[experimental] CaTiSiO5 (P21/c, titanite, mean of 6 bonds, for Ti-O): bond length = 2 Å
[experimental] AuSb2 (Pa-3, pyrite type, for Au-Sb): bond length = 2.8 Å